Laboratory data

formula	bond length (lab-measured) [Å]
ZrNCl (for Zr-N)	2.14
La1.2Sr1.8Mn2O7 (apical Mn-O(2), for Mn-O, 298 K)	1.994
Co (P63/mmc, α, hcp, for Co-Co)	2.49
BiH(PO3)4 (one unusually short bridging bond, for P-O)	1.553
CrB (Cmcm, orthorhombic, CrB type, for Cr-B)	2.19
BeK4P2 (R-3m, for Be-P)	1.98
SmFeO3 (Pnma, shortest rare earth-O distance, for Sm-O)	2.31
Cu2O (cuprite, for Cu-O)	1.849
Li3CuO3 (P42/mnm, powder, Li3AuO3 type, for Cu-O)	1.84
NdCoO3 (Pm-3m, perovskite, for Co-O)	1.89
(N2H5)3CrF6 (average, for Cr-F)	1.905
LuNb6Cl18 (mean within Nb6 cluster, for Nb-Nb)	2.956
MoC (Fm-3m, B1, for Mo-C)	2.14
La2O2SO4 (C2/c, powder, monoclinic, shortest of several La-O distances, for La-O)	2.34
Bi5(AlCl4)3 (R-3c, for Bi-Bi)	3.01
Hg4Cl2O2 (monoclinic, Hg(1,2) sites, for Hg-O)	2.03